Experiment gives Si (Au-doped, at 145 GHz, 298 K) a static permittivity of 11.7.
Experiments find that AlN has a static permittivity of 9.66.